Reported measurements

composition	reflectance (measured) [%]
Fe2O3 (at 400 nm, haematite)	32
CoAsS (at 625 nm, cobaltite, natural mineral, mean value, unpolarised light)	53.3
AuAgTe4 (P2/c, at 640 nm, sylvanite, R2, higher-reflectance polarisation, polished section)	62
Ni18Bi3AsS16 (at 589 nm, arsenohauchecornite, tetragonal, R1, lower of two polarised values)	48.2
Si (amorphous, at 1060 nm, typical value, varies with preparation, 298 K)	35
Fe2O3 (R-3c, hematite, visible light)	28
NiS2 (Pa-3, at 580 nm, vaesite)	31.5
Al (film, at 700 nm, freshly evaporated mirror coating, 293 K)	89.5
Tl2Sb6As4S16 (Pna21, at 580 nm, pierrotite, R2, higher reflectance of polished section)	34
Ni11As8 (at 589 nm, maucherite)	50.6
Cu2Se (at 640 nm, berzelianite, cubic, natural mineral)	19
Ag (at 10000 nm, polished surface)	99
Al (at 1600 nm, polished surface, 805 K)	87.4
PbSnS2 (Pnma, at 400 nm, teallite, R1, polished section)	41.9
Sb (R-3m, at 640 nm, antimony, rhombohedral, R1, lower of two polarisations)	68.3
Pb2Bi2S5 (Pnma, at 580 nm, cosalite, R2, higher polarised reflectance)	43.6
Pd3Pb2 (P63/mmc, at 660 nm, plumbopalladinite, NiAs type, Rg, greater principal reflectance, natural mineral)	62.6
Cu7Hg6 (R3m, at 540 nm, belendorffite)	71.9
Cu (at 413 nm)	50.9
SiC (at 589 nm)	20.2
Al (at 250 nm, commercial purity 99.5%)	87
PbFe4O7 (P312, at 470 nm, plumboferrite, higher of two polarisations)	27.2
SiC ((0001) face, at 14500 nm, approximate)	52
CuGaS2 (I-42d, at 540 nm, gallite, chalcopyrite type)	19.2